Experimental results

Measurements on Na2MoO4 (I) yield a melting point of 960 K.
Measurements on Nb (Im-3m, bcc) yield a melting point of 2770 K.
Measurements on ZnO yield a melting point of 2300 K.
Measurements on InP (F-43m, sphalerite) yield a melting point of 1330 K.
By experiment, one obtains for La a melting point of 1195 K.
Measurements on Cr2B (hexagonal) yield a melting point of 2088 K.
By experiment, one obtains for Mg2SiO4 (olivine) a melting point of 2164 K.
Measurements on Mg6Gd yield a melting point of 913 K.